Laboratory data

| formula | transverse speed of sound [m/s], experimental |
|---|---|
| NaCN (Fm-3m, cubic, NaCl type (NaCN I), fast transverse mode, along [110], 473 K) | 2067 |
| Mg0.44Fe0.56O (magnesiowustite, isotropic average from single-crystal constants) | 3937 |
| BaAg2SnSe4 (I222) | 1444 |
| Mo (293 K) | 3505 |